{"formula": "As2S3 (P21/c, at 671 nm, orpiment, greatest principal value)", "source": "lab-measured", "refractive index": 3.02}
{"formula": "LiNbO3 (at 1550 nm, telecom C-band, in the basal plane)", "source": "lab-measured", "refractive index": 2.21}
{"formula": "K6Gd4(SO4)9(H2O)8 (C2/c, at 488 nm, monoclinic, least principal value, 298 K)", "source": "lab-measured", "refractive index": 1.553}
{"formula": "GeO2 (α-quartz type, in the basal plane)", "source": "lab-measured", "refractive index": 1.695}
{"formula": "PbO2 (P42/mnm, plattnerite, in the basal plane)", "source": "lab-measured", "refractive index": 2.3}
{"formula": "SiO2 (at 589 nm, γ-tridymite (low-temperature, orthorhombic), middle principal value)", "source": "lab-measured", "refractive index": 1.47}
{"formula": "GdCl3(H2O)6 (at 589.3 nm, monoclinic, least principal value)", "source": "lab-measured", "refractive index": 1.565}
{"formula": "CuSO4(H2O)5 (at 589 nm, triclinic, least principal value)", "source": "lab-measured", "refractive index": 1.516}
{"formula": "Na4Al3Si3O12Cl (sodalite, mean value, visible light)", "source": "lab-measured", "refractive index": 1.48}
{"formula": "ZnSe (at 540 nm, CVD material, 298 K)", "source": "lab-measured", "refractive index": 2.6754}
{"formula": "ZnO (single value)", "source": "lab-measured", "refractive index": 2.01}
{"formula": "MgO (magnesia)", "source": "lab-measured", "refractive index": 1.74}
{"formula": "Fe3(AsO4)2(OH)3(H2O)5 (P-43m, at 589 nm, pharmacosiderite, n or nY, natural crystal)", "source": "lab-measured", "refractive index": 1.693}
{"formula": "Fe3(AsO4)2(OH)3(H2O)5 (P-43m, at 589 nm, pharmacosiderite, n or nY, pale yellow natural crystal)", "source": "lab-measured", "refractive index": 1.687}
{"formula": "Ca2Al2V(SiO4)(Si2O7)O(OH) (P21/m, at 589 nm, mukhinite, least principal value)", "source": "lab-measured", "refractive index": 1.723}
{"formula": "Os (at 826.6 nm)", "source": "lab-measured", "refractive index": 2.84}
{"formula": "Be3Al2Si6O18 (at 480 nm, beryl, colourless, along c, 293 K)", "source": "lab-measured", "refractive index": 1.5754}
{"formula": "Si3N4 (at 589 nm, synthetic sample, purity not investigated, least principal value)", "source": "lab-measured", "refractive index": 2.1}
{"formula": "Na4(SO4)(CO3) (at 589 nm, burkeite, least principal value)", "source": "lab-measured", "refractive index": 1.448}
{"formula": "Na2S2O6(H2O)2 (yellow light, middle principal value)", "source": "lab-measured", "refractive index": 1.4953}
{"formula": "SrSiO3 (at 486.1 nm, hexagonal Sr3Si3O9, along c)", "source": "lab-measured", "refractive index": 1.646}
{"formula": "SrO (extrapolated to infinite wavelength)", "source": "lab-measured", "refractive index": 1.802}
{"formula": "(NH4)4Th(NCS)8(H2O)2 (at 589 nm, least principal value)", "source": "lab-measured", "refractive index": 1.7}
{"formula": "Pt(NH3)3Br2 (middle principal value)", "source": "lab-measured", "refractive index": 1.762}
{"formula": "KB5O8(H2O)4 (at 500 nm, orthorhombic, middle principal value, 293 K)", "source": "lab-measured", "refractive index": 1.438}
{"formula": "BaSi2O5 (amorphous, at 589 nm, glass)", "source": "lab-measured", "refractive index": 1.608}
{"formula": "KH2PO4 (at 530 nm, along c)", "source": "lab-measured", "refractive index": 1.471}
{"formula": "Si (at 10600 nm, 293 K)", "source": "lab-measured", "refractive index": 3.42}
{"formula": "ZnO (at 589 nm, zincite, anisotropic crystal)", "source": "lab-measured", "refractive index": 2.01}
{"formula": "Y3Al5O12 (Ia-3d, at 1060 nm, garnet, relative to air, 300 K)", "source": "lab-measured", "refractive index": 1.818}
{"formula": "Ag (at 10000 nm)", "source": "lab-measured", "refractive index": 10.7}
{"formula": "PbMoO4 (at 450 nm, along c)", "source": "lab-measured", "refractive index": 2.373}